composition, source, unit cell
Cu2MnSiS4 (orthorhombic), measured, b = 6.44 Å
"SiO2 (low tridymite (monoclinic), 298 K)", measured, "a = 18.45 Å, b = 4.99 Å"
WO3 (monoclinic), measured, "a = 7.27 Å, b = 7.5 Å"
CaHPO4(H2O)2 (brushite), measured, b = 15.15 Å
"PrSBr (β, monoclinic, P21/b setting, unique axis c)", measured, "a = 6.98 Å, b = 6.93 Å, c = 7.09 Å"
"Rb1.5K1.5C60 (powder, fcc, nominal composition)", measured, a = 14.34 Å
Co2VSn (298 K), measured, a = 5.98 Å
CsCd4Ga5Te12, measured, "a = 15.47 Å, c = 10.53 Å"